Laboratory data

Nb (573 K) was studied experimentally, and its thermal conductivity equals 55 W/(m K).
CaO (ceramic, 8.75% porosity, 1200 K) was studied experimentally, and its thermal conductivity equals 7 W/(m K).
MoS2 (film, 4 layers, exfoliated, in the basal plane, 300 K) was studied experimentally, and its thermal conductivity equals 34 W/(m K).
As measured, Ta (293 K) is found to have a thermal conductivity of 54.5 W/(m K).
Zn was studied experimentally, and its thermal conductivity equals 132 W/(m K).
Re (polycrystal, 973.2 K) was studied experimentally, and its thermal conductivity equals 45 W/(m K).
Cu12Sb4S13 (I-43m, tetrahedrite, lattice part, 670 K) was studied experimentally, and its thermal conductivity equals 0.3 W/(m K).
Al (cubic close-packed, 300 K) was studied experimentally, and its thermal conductivity equals 240 W/(m K).
Al2O3 (corundum) was studied experimentally, and its thermal conductivity equals 35 W/(m K).
As measured, BeO (2000 K) is found to have a thermal conductivity of 15 W/(m K).
As measured, AlN (ceramic, >99.6% pure, 298 K) is found to have a thermal conductivity of 140 W/(m K).
As measured, Pt (800 K) is found to have a thermal conductivity of 75.5 W/(m K).
NiO (ceramic, corrected to zero porosity, 1073 K) was studied experimentally, and its thermal conductivity equals 4.6 W/(m K).
Sb (rhombohedral, 293 K) was studied experimentally, and its thermal conductivity equals 22.5 W/(m K).
C (Fd-3m, film, diamond, CVD film, 60-170 um thick, 373 K) was studied experimentally, and its thermal conductivity equals 1344 W/(m K).
Pt (160 K) was studied experimentally, and its thermal conductivity equals 70.43 W/(m K).
C (diamond, type I) was studied experimentally, and its thermal conductivity equals 900 W/(m K).
As measured, AlN (ceramic, typical recommended value, 298 K) is found to have a thermal conductivity of 170 W/(m K).
As measured, CaO (ceramic, 5-10% porosity, 373 K) is found to have a thermal conductivity of 13.8 W/(m K).
Pd (smoothed fit to data, 298 K) was studied experimentally, and its thermal conductivity equals 71.815 W/(m K).
As measured, Eu (polycrystal, bcc, 500 K) is found to have a thermal conductivity of 9.5 W/(m K).
U (α, 600 K) was studied experimentally, and its thermal conductivity equals 31.7 W/(m K).
As measured, Al (commercial purity, 293 K) is found to have a thermal conductivity of 220 W/(m K).
Mg3Al2Si3O12 (polycrystal, pyrope garnet, 298 K) was studied experimentally, and its thermal conductivity equals 3.18 W/(m K).
As measured, Ge0.3Si0.7 (1.5e+20 carriers per cm³, n-type, P-doped, 773 K) is found to have a thermal conductivity of 4.1 W/(m K).
As measured, Nb (Im-3m, A2, 373 K) is found to have a thermal conductivity of 54.4 W/(m K).
As measured, Si3N4 is found to have a thermal conductivity of 20.9 W/(m K).
NaCl (rock-salt, 273 K) was studied experimentally, and its thermal conductivity equals 6.99 W/(m K).
SiO2 (quartz, in the basal plane, 373 K) was studied experimentally, and its thermal conductivity equals 5.56 W/(m K).
SiO2 (amorphous, film, thermal oxide, density 2220 kg/m3, 298 K) was studied experimentally, and its thermal conductivity equals 1.31 W/(m K).
As measured, Si3N4 (ceramic, post-sintered reaction-bonded, Y2O3 + MgSiN2 additives, 0.2 wt% Al, 298 K) is found to have a thermal conductivity of 66 W/(m K).
As measured, Nd (polycrystal, 600 K) is found to have a thermal conductivity of 18 W/(m K).